Laboratory data

## NiB2 (load 50 g)
Experimental results
microindentation hardness: 2575 kgf/mm²

## TiGe
Experimental results
microindentation hardness: 1218 kgf/mm²

## ZrC (50 gf load)
Experimental results
microindentation hardness: 2600 kgf/mm²

## BP
Experimental results
microindentation hardness: 3200 kgf/mm²

## Ta2C (P-3m1, α, carbon-saturated)
Experimental results
microindentation hardness: 947 kgf/mm²

## Ta3B4
Experimental results
microindentation hardness: 3350 kgf/mm²

## ZrSi (Pnma, B27, 50 g load)
Experimental results
microindentation hardness: 1100 kgf/mm²

## CuGaTe2 (10 and 20 g loads)
Experimental results
microindentation hardness: 180 kgf/mm²

## ZrC (face-centred cubic)
Experimental results
microindentation hardness: 2560 kgf/mm²

## LaS
Experimental results
microindentation hardness: 677 kgf/mm²

## CuBiS2 (emplectite, natural mineral, mean value)
Experimental results
microindentation hardness: 203 kgf/mm²

## V (polycrystal, iodide-refined from aluminothermal metal)
Experimental results
microindentation hardness: 90 kgf/mm²

## NbC (film, brittle carbide layer grown on Nb at 1500 C)
Experimental results
microindentation hardness: 2313 kgf/mm²

## BaSi2 (load 50 g)
Experimental results
microindentation hardness: 930 kgf/mm²

## Al3Ni (D0_20, measured on the phase within Al-Al3Ni eutectic, along [010])
Experimental results
microindentation hardness: 510 kgf/mm²

## UAl4 (60 gf load)
Experimental results
microindentation hardness: 322 kgf/mm²

## Ag0.655Se0.345 (single-phase Ag2Se-base solid solution, 34.5 at.% Se, annealed)
Experimental results
microindentation hardness: 40 kgf/mm²

## CuInSe2 (I-42d, chalcopyrite)
Experimental results
microindentation hardness: 251 kgf/mm²

## CaAl2O4
Experimental results
microindentation hardness: 930 kgf/mm²

## VC (load 50 g)
Experimental results
microindentation hardness: 2094 kgf/mm²

## Si (300 K)
Experimental results
microindentation hardness: 1120 kgf/mm²

## USi2 (β, hexagonal)
Experimental results
microindentation hardness: 700 kgf/mm²

## TiS (α)
Experimental results
microindentation hardness: 580 kgf/mm²

## NbB2 (120 g load)
Experimental results
microindentation hardness: 2900 kgf/mm²

## Ti5Si3 (P63/mcm, Mn5Si3 type, 100 g load)
Experimental results
microindentation hardness: 986 kgf/mm²

## MnBe2
Experimental results
microindentation hardness: 1413 kgf/mm²

## V3Si (Pm-3n, Cr3Si type, alloy containing 0.29 at.% B)
Experimental results
microindentation hardness: 1500 kgf/mm²

## Mo2B (load 50 g)
Experimental results
microindentation hardness: 2500 kgf/mm²

## HgTe ((110) face, loads of 30 and 100 g)
Experimental results
microindentation hardness: 21 kgf/mm²

## CeSi2 (load 40-100 g)
Experimental results
microindentation hardness: 520 kgf/mm²

## CuGe2P3 (F-43m, sphalerite)
Experimental results
microindentation hardness: 850 kgf/mm²

## Mn2SiO4 (tephroite, phase in steel inclusions)
Experimental results
microindentation hardness: 950 kgf/mm²